Measured properties

In the laboratory, Mg(VO3)2 (298 K) shows a formation enthalpy of -526.19 kcal/mol.
In the laboratory, LaI3 (PuBr3 type, 298 K) shows a formation enthalpy of -157 kcal/mol.
According to lab measurements, MnS (green, I) has a formation enthalpy of -48.8 kcal/mol.
According to lab measurements, Ca3(PO4)2 (β, 298 K) has a formation enthalpy of -988.2 kcal/mol.
According to lab measurements, Cr0.4Al0.6 has a formation enthalpy of -3.6 kcal/mol.
According to lab measurements, Na2Se(H2O)9 (298 K) has a formation enthalpy of -709.1 kcal/mol.
According to lab measurements, CaO has a formation enthalpy of -148 kcal/mol.
In the laboratory, FeS (iron-rich pyrrhotite, α, 298 K) shows a formation enthalpy of -23.9 kcal/mol.
According to lab measurements, UO3 (γ, 298 K) has a formation enthalpy of -295.8 kcal/mol.
According to lab measurements, Co3C (298 K) has a formation enthalpy of 3.95 kcal/mol.
In the laboratory, CoP (298 K) shows a formation enthalpy of -34 kcal/mol.
In the laboratory, SrH2 (orthorhombic) shows a formation enthalpy of -42.2 kcal/mol.
In the laboratory, NbN (hexagonal) shows a formation enthalpy of -56.8 kcal/mol.
According to lab measurements, W2N (cubic) has a formation enthalpy of -17.2 kcal/mol.
In the laboratory, AuI (298 K) shows a formation enthalpy of 0.2 kcal/mol.
In the laboratory, CuSO4(H2O)5 shows a formation enthalpy of -545.34 kcal/mol.